Measured properties

composition	electron mobility (experimental) [cm²/(V s)]
ZnO (film, 1e+20 carriers per cm³, undoped, rf sputtered at 90 C, Hall)	120
AgInO2 (film, 3.3e+20 carriers per cm³, delafossite, Sn-doped, degenerate n-type, Hall, 298 K)	1.4
GaAs (approximate value, 298 K)	9000
Ga2O3 (C2/m, film, 8e+19 carriers per cm³, β, Si-doped, MOCVD homoepitaxial film, Hall, 298 K)	50
Ge (Fd-3m, diamond, lattice (intrinsic) mobility, 300 K)	3900
InP (film, undoped, MOVPE, 300 K carrier density 1e14, 77 K)	156000
ScN (film, 3.1e+20 carriers per cm³, n-type, polycrystalline layer, Hall)	47
InAs (n-type, doped, 295 K)	27000
InP (film, 3e+13 carriers per cm³, Hall, 77 K)	150000
ZnO (film, high-quality thin film)	155
HgIn2Te4 (I-4, defect chalcopyrite, structure assignment uncertain, 298 K)	200
InSb (film, 0.7 um thick film on Si substrate)	48000
GaP (F-43m, zincblende, donor density about 1e15 cm-3, 77 K)	2800
BN (film, 1e+16 carriers per cm³, h-BN, Si-doped n-type MOCVD epilayer, uncertainty ±24, Hall, 850 K)	48
SiC (P63mc, 4H, low-field, n-type, doping 1e17 cm-3)	610
Mg2Pb (4.2 K)	12000
Cs (Hall, 298 K)	37.1
Se (amorphous, trap-limited drift mobility, drift, 293 K)	0.007
GaN (P63mc, wurtzite)	1200
CuInSe2 (n-type, 100 K)	600
In2O3 (film, 1.8e+20 carriers per cm³, H-doped, ALD film crystallized by annealing at 150-200 C)	138
Bi2S3 (Pnma, polycrystal, 2.8e+19 carriers per cm³, orthorhombic, n-type, doped with 0.5 wt% PbCl2, Hall, 298 K)	15
CuO (293 K)	0.26
ZnO (film, 7.6e+20 carriers per cm³, Ga-doped, 2-4 wt.% Ga2O3 in source pellet, deposited at 350 C, Hall)	35.5